According to lab measurements, Mg3As2 (298 K) has a formation enthalpy of -440 kJ/mol. In the laboratory, Mg7Si2O8(OH)6 (phase A, 298 K) shows a formation enthalpy of -7114.6 kJ/mol. In the laboratory, Cs2CeCl6 (298 K) shows a formation enthalpy of -1974.1 kJ/mol. According to lab measurements, CaAl4O7 (298 K) has a formation enthalpy of -3992.8 kJ/mol. In the laboratory, CrB (orthorhombic, 298 K) shows a formation enthalpy of -78.9 kJ/mol. In the laboratory, MgAg shows a formation enthalpy of -37 kJ/mol. According to lab measurements, Hg2(N3)2 (298.15 K) has a formation enthalpy of 556.6 kJ/mol. In the laboratory, Pb3O4 (minium, 298 K) shows a formation enthalpy of -718.4 kJ/mol. According to lab measurements, LiH (298 K) has a formation enthalpy of -90.56 kJ/mol. In the laboratory, Cr8O21 (298 K) shows a formation enthalpy of -4677.7 kJ/mol. In the laboratory, RbBr (Fm-3m, NaCl type, 298 K) shows a formation enthalpy of -391.2 kJ/mol. In the laboratory, Fe0.95O (298 K) shows a formation enthalpy of -264.6 kJ/mol.